Measured properties

Experiment gives ScN (theoretical density, cubic) a density of 4.21 g/cm³. Experiment gives Pb (initial density of shock-compression samples) a density of 11.35 g/cm³. Experiments find that MoP has a density of 7.5 g/cm³. Experiments find that NH4Cl (solid, 288 to 298 K) has a density of 1.54 g/cm³. Experiment gives Ca4MgB12As2O28(H2O)18 (teruggite) a density of 2.2 g/cm³. Experiment gives EuSe (cubic crystals, 298 K) a density of 6.45 g/cm³. Experiments find that As (gray (alpha)) has a density of 5.72 g/cm³. Experiment gives SiO2 (amorphous, film, thermal oxide) a density of 2.27 g/cm³. Experiments find that Cu2S (298 K) has a density of 5.8 g/cm³. Experiments find that TiCl4 (solid at the triple point) has a density of 2.0279 g/cm³. Experiments find that HgIn2Se4 (I-4, defect chalcopyrite, 298 K) has a density of 6.26 g/cm³. Experiment gives Pb0.9765Tl0.0235 (296 K) a density of 11.352 g/cm³. Experiment gives V2C (hexagonal) a density of 5.75 g/cm³. Experiments find that Mn3(PO4)2(H2O)3 has a density of 3.1 g/cm³. Experiment gives SnO2 (cassiterite, approximate, natural mineral) a density of 7 g/cm³. Experiment gives LaC2 (I4/mmm, C11 type, tetragonal) a density of 5.3 g/cm³. Experiment gives Mg6Fe(CO3)(OH)13(H2O)4 (P63/mmc, brugnatellite, calculated from cell) a density of 2.21 g/cm³. Experiments find that Cu3SbSe4 (sphalerite type) has a density of 6 g/cm³. Experiment gives Se (lower of two allotrope values, 293 K) a density of 4.5 g/cm³. Experiment gives Pb5Sn3Sb2S14 (P-1, franckeite, calculated from X-ray cell) a density of 5.88 g/cm³. Experiments find that Mg4(CO3)3(OH)2(H2O)3 (hydromagnesite, given as specific gravity) has a density of 2.16 g/cm³. Experiment gives Cs (bcc, 291 K) a density of 1.892 g/cm³. Experiments find that BaH2 (Pnma, C29) has a density of 4.21 g/cm³. Experiments find that Ca10(SiO4)(PO4)4(SO4)F2 (hexagonal) has a density of 3.13 g/cm³.